Measured properties

Experiment gives Au (film, zero crossing of real permittivity) a bulk plasmon energy of 5 eV.
Experiment gives GaN (film, approximate, raw spectrum, layer in InAlN/GaN multilayer) a bulk plasmon energy of 19 eV.
Experiment gives TiC a bulk plasmon energy of 24 eV.
Experiments find that SiO2 (amorphous, film) has a bulk plasmon energy of 22 eV.
Experiment gives Te a bulk plasmon energy of 17 eV.
Experiments find that Ti has a bulk plasmon energy of 18 eV.
Experiment gives TiH (γ (tetragonal), precipitates in hydrogenated Ti-6 at.% Al alloy) a bulk plasmon energy of 20 eV.
Experiment gives Si (Fd-3m, diamond) a bulk plasmon energy of 17 eV.